Experimental results

According to lab measurements, Gd9(SiO4)6O1.5 (P63/m, oxyapatite) has a transverse speed of sound of 3020 m/s.

According to lab measurements, Ho has a transverse speed of sound of 1740 m/s.

According to lab measurements, Cr (Im-3m, A2 (bcc), 323 K) has a transverse speed of sound of 3980 m/s.

In the laboratory, H2O (ice) shows a transverse speed of sound of 1960 m/s.

According to lab measurements, Ti2AlC0.5N0.5 (211 MAX phase) has a transverse speed of sound of 5410 m/s.

In the laboratory, Ti39.5Zr39.5Ni21 (icosahedral quasicrystal) shows a transverse speed of sound of 2480 m/s.

In the laboratory, UBe13 (along a) shows a transverse speed of sound of 5290 m/s.

According to lab measurements, Ni (unmagnetised, hard, 293 K) has a transverse speed of sound of 3080 m/s.

According to lab measurements, (PbS)1.18(TiS2)2 (polycrystal, textured, slower mode, governed by interlayer bonding, in the basal plane) has a transverse speed of sound of 1120 m/s.

In the laboratory, (SnS)1.2(TiS2)2 (polycrystal, textured, slower mode, governed by interlayer bonding, in the basal plane) shows a transverse speed of sound of 1580 m/s.

According to lab measurements, Zn4Si2O7(OH)2(H2O) (hemimorphite, single observed shear mode, near a-b plane; along = direction cosines, along [-0.886,0.464,0.025], 298 K) has a transverse speed of sound of 2450 m/s.

In the laboratory, K0.8Na0.2NbO3 (orthorhombic, [001]c-poled multidomain, c44E mode, along [001]) shows a transverse speed of sound of 4210 m/s.

In the laboratory, Rh (polycrystal, 293 K) shows a transverse speed of sound of 3460 m/s.

In the laboratory, Ti2AlN (211 MAX phase) shows a transverse speed of sound of 5330 m/s.

According to lab measurements, B4C (ceramic) has a transverse speed of sound of 8900 m/s.

According to lab measurements, Fe2O3 (R-3c, hematite, isotropic average, natural mineral) has a transverse speed of sound of 4320 m/s.

In the laboratory, LiNbO3 (R3c, along 163° Y) shows a transverse speed of sound of 4480 m/s.

According to lab measurements, SiO2 (quartz, slow shear mode C, FC cut (phi 15°, theta 34.6°), along normal to FC cut) has a transverse speed of sound of 3470 m/s.

According to lab measurements, Zn4Si2O7(OH)2(H2O) (hemimorphite, single observed shear mode, near a-c plane; along = direction cosines, along [0.632,-0.013,-0.775], 298 K) has a transverse speed of sound of 2970 m/s.

According to lab measurements, Al has a transverse speed of sound of 3000 m/s.

According to lab measurements, SiO2 (quartz, Y-cut, thickness shear mode, along Y) has a transverse speed of sound of 3850 m/s.

In the laboratory, Cu (polycrystal, unstressed, polarised perpendicular to later stress axis) shows a transverse speed of sound of 2240 m/s.

According to lab measurements, SnTe has a transverse speed of sound of 1750 m/s.

In the laboratory, LiNbO3 (pure shear mode, along Cartesian [011], 298 K) shows a transverse speed of sound of 4000 m/s.

In the laboratory, Pt (polarised in (111) plane, along [111]) shows a transverse speed of sound of 1640 m/s.

In the laboratory, SnSe (Pnma, along b, 300 K) shows a transverse speed of sound of 1250 m/s.

According to lab measurements, SN (faster transverse mode, along [010]) has a transverse speed of sound of 2200 m/s.

According to lab measurements, SnSe (along b, 300 K) has a transverse speed of sound of 1250 m/s.

In the laboratory, Dy shows a transverse speed of sound of 1720 m/s.

In the laboratory, Cu (Fm-3m, polycrystal, fcc) shows a transverse speed of sound of 2310 m/s.

In the laboratory, Zn (P63/mmc, hcp (Mg type)) shows a transverse speed of sound of 2290 m/s.

In the laboratory, Mo (298 K) shows a transverse speed of sound of 3350 m/s.